{"formula": "Mg3N2 (Ia-3, 298 K)", "source": "lab-measured", "formation enthalpy [kJ/mol]": -460.66}
{"formula": "MnO (298 K)", "source": "lab-measured", "formation enthalpy [kJ/mol]": -403.8}